composition	cohesive energy (measured) [kJ/mol]
Ti	471
Ba (enthalpy of atomisation at 298 K, 298 K)	179.1
Al2O3 (enthalpy of atomization)	3060
Cr (atomization enthalpy at 298 K, not 0 K, 298 K)	397.48
Re (enthalpy of atomization at 25 C, 298 K)	790
Na (298 K)	108.8
Y (enthalpy of atomisation at 298 K, 298 K)	421
Ca	176.1
B (atomisation enthalpy at 298 K, 298 K)	582
Ge (standard enthalpy of atomization at 298 K, 298 K)	377
Ba(OH)2(H2O)8 (enthalpy of atomisation at 298 K, 298.15 K)	9931.6
Ce (atomization enthalpy at 298 K, 298 K)	422.6